{"formula": "CsAlSiO4 (powder, ABW framework type zeolite, orthorhombic, along b, 293 to 1273 K)", "source": "measured", "linear thermal expansion coefficient [10⁻⁶/K]": 0.36}